In the laboratory, AlP (cubic) shows a melting point of 2550 °C.

According to lab measurements, Gd has a melting point of 1320 °C.

In the laboratory, PtTa (incongruent) shows a melting point of 1795 °C.

In the laboratory, Zn2(MoO4)(TeO3) (monoclinic, congruent, approximate) shows a melting point of 831 °C.

According to lab measurements, Ni(SO3NH2)2(H2O)4 (hydrate, in melting-point tube; loses water on slow heating) has a melting point of 125 °C.

In the laboratory, ZrSi (high-temperature phase) shows a melting point of 2210 °C.

In the laboratory, Nb2C (approximate) shows a melting point of 3100 °C.

According to lab measurements, Ba (Im-3m, bcc) has a melting point of 730 °C.